Reported measurements

KH2PO4 (r63, clamped, sign not determined) | measured | Pockels coefficient 8.8 pm/V
ZnTe (at 800 nm, r41) | measured | Pockels coefficient 4.04 pm/V